Reported measurements

| compound | melting point [°C], measured |
|---|---|
| CaI2 | 777 |
| Cr2O3 (approximate) | 2275 |
| Bi2O3 | 828 |
| Pr2O3 | 2250 |
| Rh (Fm-3m, cubic close packed) | 1955 |
| Na2Te (antifluorite) | 953 |
| AlCl3 (at 1625 mm Hg) | 192 |
| Au(NO3)3(HNO3)(H2O)3 (melt decomposes) | 72 |
| LaC2 (ε, congruent) | 2356 |
| I2 | 114.5 |
| AlAs (F-43m, zincblende, under 1 atm As) | 1740 |
| NaAlSiO4 (carnegieite) | 1512 |
| Nd2O3 | 2300 |
| MoO3 (molybdite, orthorhombic) | 795 |
| Ho | 1475 |
| Si7Al9O23N3 (X-phase, approximate value, composition approximate) | 1720 |
| MoSi2 (β, congruent) | 2020 |
| CaAl2Si2O8 (anorthite) | 1555 |
| NiBr2 (in a sealed tube) | 965 |
| TaCl5 | 206.8 |
| Ba4.35Na1.65Nb9.65Ti0.35O30 (grown from melt of x = 0.30) | 1420 |
| In (tetragonal) | 156 |
| Ag3SI | 700 |
| Pt0.552Rh0.448 | 1920 |